Experimental results

composition	bond length (measured) [Å]
CsBrI2 (for I-I)	2.78
BeF2 (amorphous, for Be-F)	1.553
Cu2Se (antifluorite, for Cu-Se)	2.529
KF (Fm-3m, rock-salt, for K-F, 288 K)	2.665
NbSe3 (Se-Se pair in type I chain, for Se-Se)	2.91
MgAs4 (P41212, shortest Mg-As distance, for Mg-As)	2.71
GdFe2 (Laves phase, for Fe-Fe)	2.61
Mg2SiO4 (Pnma, forsterite, Mg(2)-O(3) bond, longer pair, for Mg-O, 298 K)	2.21
SiO2 (low cristobalite (called β in source), for Si-O)	1.61
HoB12 (Fm-3m, powder, UB12 type, for B-B)	1.766
NbOCl3 (P42/mnm, for Nb-O)	1.99
Ce3Ni6Si2 (ordered Ca3Ag8 type, for Ce-Ce)	3.51
B (within B12 icosahedron, crystalline boron, for B-B)	1.77
LuOBr (to four Br in same layer, for Lu-Br)	3.15
Ag3AuTe2 (I4132, petzite, for Ag-Te)	2.9
KBi(CrO4)(Cr2O7)(H2O) (average in Cr2O7 group, non-bridging, for Cr-O)	1.623
Ni (for Ni-Ni)	2.5
YCl3 (for Y-Cl)	2.633
HgTe (F-43m, zincblende, for Hg-Te)	2.78
Ba0.975La0.01667TiO3 (Ti-O2 bond, for Ti-O)	1.997
CaCO3 (R-3c, calcite, uncorrected for thermal motion, for C-O, 215 K)	1.283
K2GeF6 (hexagonal, shortest K-F, six of twelve neighbours, for K-F)	2.84
FeS (P4/nmm, mackinawite, for Fe-S)	2.23
(UO2)3O2(OH)2 (uranyl bond at the [2+4] coordinated U site, for U-O)	1.83
RbGe2In0.5As3.5 (Ge(2)-As(2), for Ge-As)	2.456
CoHg(SCN)4 (for C-S)	1.638
LiRhF6 (for Rh-F)	1.854
AlAs (F-43m, zincblende, for Al-As)	2.43
(NH4)2Te(S2O3)2 (P21/c, monoclinic, Te-S2 bond, for Te-S)	2.36
GaSn2V2 (Cmce, for Ga-V)	2.591
FeGe2 (amorphous, film, Ge edge, fit assuming only Fe neighbours, for Fe-Ge, 77 K)	2.4
Mg2SiO4 (Fd-3m, spinel, octahedral site, for Mg-O)	2.07